## CsNO3 (α, 293 K)
Measured results
density: 3.7 g/cm³

## Fe2O3 (hematite, specific gravity)
Measured results
density: 5 g/cm³

## LaFeO3 (Pnma, orthorhombic perovskite, Pbnm setting, X-ray density)
Measured results
density: 6.7 g/cm³

## Pb2(CO3)(S2O3) (fassinaite, calculated from lattice parameters)
Measured results
density: 5.9 g/cm³

## Fe2O3 (α, natural, aggregate of large crystals)
Measured results
density: 5.3 g/cm³

## K3Fe10S14 (I4/mmm, bartonite, measured specific gravity)
Measured results
density: 3.3 g/cm³

## Al (fcc, 298 K)
Measured results
density: 2.7 g/cm³

## Bi0.85Lu0.15FeO3 (ceramic, rhombohedral perovskite, X-ray density, nominal composition)
Measured results
density: 8.2 g/cm³

## Au (cubic)
Measured results
density: 19 g/cm³

## MnOOH (specific gravity)
Measured results
density: 4.3 g/cm³

## AcF3 (LaF3 type)
Measured results
density: 7.9 g/cm³

## CoLiVO4 (Fd-3m, spinel)
Measured results
density: 4.2 g/cm³

## SrTiO3 (perovskite)
Measured results
density: 5.1 g/cm³

## NiS (millerite, specific gravity)
Measured results
density: 5.5 g/cm³

## I2 (from specific gravity, 293 K)
Measured results
density: 4.9 g/cm³

## Si (Au-doped, 298 K)
Measured results
density: 2.3 g/cm³

## SiO2 (amorphous)
Measured results
density: 2.3 g/cm³

## AgCl (Fm-3m, NaCl type)
Measured results
density: 5.6 g/cm³

## Co(NH3)6I3
Measured results
density: 2.8 g/cm³

## RbIn(OH)PO4 (tetragonal, calculated from X-ray cell)
Measured results
density: 4.2 g/cm³

## Ba3ZnTa2O9 (P-3m1, 1:2 ordered hexagonal perovskite, theoretical density from lattice parameters)
Measured results
density: 7.9 g/cm³

## PbS (Fm-3m, halite type, X-ray density)
Measured results
density: 7.6 g/cm³

## Mg3Si4O10(OH)2 (talc, approximate, natural mineral)
Measured results
density: 2.7 g/cm³

## CoCO3 (R-3c, cobalticalcite, 299 K)
Measured results
density: 4.2 g/cm³